## Rb2Mg(SO4)2(H2O)6 (at 589 nm, monoclinic Tutton's salt, middle principal value)
Measured results
refractive index: 1.5

## Ba0.25Sr0.75Nb2O6 (at 532.1 nm, along c)
Measured results
refractive index: 2.3

## As2S3 (amorphous, at 579.066 nm)
Measured results
refractive index: 2.7

## PbFe6(SO4)4(OH)12 (at 589 nm, plumbojarosite, in the basal plane)
Measured results
refractive index: 1.9

## NaK3FeCl6 (R-3c, at 535 nm, rinneite, along c)
Measured results
refractive index: 1.6

## HIO3 (at 633 nm, α, along c)
Measured results
refractive index: 2

## Fe3Al2Si3O12 (Ia-3d, at 589 nm, almandine)
Measured results
refractive index: 1.8

## CoSi2 (Fm-3m, at 620 nm, fluorite)
Measured results
refractive index: 3

## Al2SiO5 (at 589 nm, sillimanite (fibrolite), least principal value)
Measured results
refractive index: 1.7

## Au (at 1550 nm)
Measured results
refractive index: 0.55

## Li2CaAl4(PO4)4(OH)4 (at 589 nm, bertossaite, least principal value)
Measured results
refractive index: 1.6

## AsS (at 589 nm, realgar)
Measured results
refractive index: 2.6

## CaP4O11 (at 589 nm, middle principal value)
Measured results
refractive index: 1.5

## KH2AsO4 (at 546 nm, in the basal plane)
Measured results
refractive index: 1.6

## Ge (film, mid-infrared coating material)
Measured results
refractive index: 4

## SiC (visible)
Measured results
refractive index: 2.6